Laboratory data

formula	unit cell (experimental)
AlP (F-43m, zinc blende)	a = 5.42 Å
HgBa2CuO4	a = 3.85 Å, c = 9.5 Å